{"formula": "Zr (polycrystal, β, for C, 1173 to 1533 K)", "source": "experimental", "activation energy of diffusion [kcal/mol]": 26.7}
{"formula": "Cu (polycrystal, for Cr, 999 to 1338 K)", "source": "experimental", "activation energy of diffusion [kcal/mol]": 46.61}
{"formula": "AgCl (for Cl)", "source": "experimental", "activation energy of diffusion [kcal/mol]": 37}
{"formula": "Ti0.9Nb0.1 (for Fe, 1123 to 1573 K)", "source": "experimental", "activation energy of diffusion [kcal/mol]": 34.9}
{"formula": "Pb0.26Tl0.74 (for Tl, 479 to 594 K)", "source": "experimental", "activation energy of diffusion [kcal/mol]": 23.86}
{"formula": "Fe (Im-3m, polycrystal, α, for C, 623 to 1123 K)", "source": "experimental", "activation energy of diffusion [kcal/mol]": 19.2}
{"formula": "CaAl2Si4O12(H2O)6 (chabazite, self-diffusion of zeolitic water, mean of several runs, for H2O)", "source": "experimental", "activation energy of diffusion [kcal/mol]": 10.2}
{"formula": "Co0.0003Ni0.9997 (polycrystal, contains 0.1-0.2% Mg, for Co, 1423 to 1663 K)", "source": "experimental", "activation energy of diffusion [kcal/mol]": 64.9}
{"formula": "RbAl11O17 (P63/mmc, β-alumina, for Rb, in the basal plane, 473 to 673 K)", "source": "experimental", "activation energy of diffusion [kcal/mol]": 7.18}
{"formula": "Sb (for Sb, along c, 773 to 893 K)", "source": "experimental", "activation energy of diffusion [kcal/mol]": 47.1}
{"formula": "Cu0.407Ni0.279Zn0.314 (polycrystal, for Zn, 1033 to 1249 K)", "source": "experimental", "activation energy of diffusion [kcal/mol]": 47.4}
{"formula": "NbC (for C, 2173 to 2573 K)", "source": "experimental", "activation energy of diffusion [kcal/mol]": 79}
{"formula": "Zr0.995Mn0.005 (polycrystal, for Mn, 1173 to 1473 K)", "source": "experimental", "activation energy of diffusion [kcal/mol]": 32.4}
{"formula": "Zr (β, for H, 1033 to 1283 K)", "source": "experimental", "activation energy of diffusion [kcal/mol]": 8.3}
{"formula": "Cu (for Fe, 733 to 1343 K)", "source": "experimental", "activation energy of diffusion [kcal/mol]": 52}
{"formula": "Fe (Im-3m, α (bcc), 4.5-7.1 wt% Si, for Si, 1368 to 1620 K)", "source": "experimental", "activation energy of diffusion [kcal/mol]": 48}
{"formula": "Zr (Im-3m, polycrystal, β, for W, 1173 to 1523 K)", "source": "experimental", "activation energy of diffusion [kcal/mol]": 55.8}
{"formula": "Nb (for Co, 1580 to 1920 K)", "source": "experimental", "activation energy of diffusion [kcal/mol]": 65.6}
{"formula": "Ta (chemical diffusion, for C, 463 to 2953 K)", "source": "experimental", "activation energy of diffusion [kcal/mol]": 38.6}
{"formula": "ZrN0.86 (Fm-3m, polycrystal, rock-salt, for N, 2673 to 3023 K)", "source": "experimental", "activation energy of diffusion [kcal/mol]": 150}
{"formula": "Ni (chemical diffusion, 0-16.5 at% V, for V, 1373 to 1573 K)", "source": "experimental", "activation energy of diffusion [kcal/mol]": 59.2}
{"formula": "Fe0.527Al0.473 (Pm-3m, B2, for Co, 1173 to 1423 K)", "source": "experimental", "activation energy of diffusion [kcal/mol]": 79}
{"formula": "Zr (polycrystal, β, for Zr, 1173 to 1473 K)", "source": "experimental", "activation energy of diffusion [kcal/mol]": 27}
{"formula": "Fe0.982V0.018 (for Fe, 973 to 1773 K)", "source": "experimental", "activation energy of diffusion [kcal/mol]": 56.5}
{"formula": "Ag (polycrystal, for Pb, 973 to 1073 K)", "source": "experimental", "activation energy of diffusion [kcal/mol]": 39.2}
{"formula": "Ge (for He, 1023 to 1223 K)", "source": "experimental", "activation energy of diffusion [kcal/mol]": 16}
{"formula": "W (Im-3m, bcc, high-temperature term of two-exponential fit, for W)", "source": "experimental", "activation energy of diffusion [kcal/mol]": 158}
{"formula": "Zr (polycrystal, for Mn, 1173 to 1473 K)", "source": "experimental", "activation energy of diffusion [kcal/mol]": 33.6}
{"formula": "Ag (polycrystal, for Te, 1043 to 1213 K)", "source": "experimental", "activation energy of diffusion [kcal/mol]": 38.9}
{"formula": "Fe (Im-3m, polycrystal, δ, for Co, 1669 to 1773 K)", "source": "experimental", "activation energy of diffusion [kcal/mol]": 61.2}
{"formula": "Co0.406Mn0.2045Ni0.389 (polycrystal, for Co, 1293 to 1393 K)", "source": "experimental", "activation energy of diffusion [kcal/mol]": 57.5}
{"formula": "Ni0.506Co0.494 (for Ni, 1377 to 1620 K)", "source": "experimental", "activation energy of diffusion [kcal/mol]": 61.1}